Experimental results

Experiments find that Lu0.275Rh0.725 has a superconducting temperature of 1.27 K. Experiment gives Tl0.30WO3 (hexagonal tungsten bronze) a superconducting temperature of 2 K. Experiment gives Li2Pt3B0.98Al0.02 (P4332, polycrystal, zero magnetic field) a superconducting temperature of 2.6 K. Experiments find that Pr1.85Ce0.15CuO4 (onset of diamagnetism, oxygen-deficient (O4-y), broad transition) has a superconducting temperature of 22 K. Experiments find that Zn (P63/mmc, hcp) has a superconducting temperature of 0.87 K. Experiments find that B4Rh4Sm (B4CeCo4 type (tP18)) has a superconducting temperature of 2.7 K. Experiments find that Ta (zero magnetic field) has a superconducting temperature of 4.38 K. Experiment gives Hf0.05Nb0.05Mo0.3Re0.3Ru0.3 (I-43m, α-Mn type) a superconducting temperature of 5.2 K. Experiments find that Bi2Sr2CuO6 (Cccm, Bi-2201) has a superconducting temperature of 10 K. Experiment gives Au5Ca a superconducting temperature of 0.38 K. Experiment gives Tl2Ba2CuO6 (Tl-2201, oxygen excess of unstated delta) a superconducting temperature of 93 K. Experiment gives Al a superconducting temperature of 1.17 K. Experiments find that Tl2Ba2CuO6 (oxygen excess delta, optimum Tc) has a superconducting temperature of 92 K. Experiment gives UPt3 (onset, zero pressure) a superconducting temperature of 0.5 K. Experiments find that RuSr2Gd1.4Ce0.6Cu2O10 (Ru-1222, annealed under 300 atm oxygen at 600 C; oxygen content nominal) has a superconducting temperature of 43 K. Experiment gives Bi2Sr2CaCu2O8 (Bi-2212) a superconducting temperature of 96 K.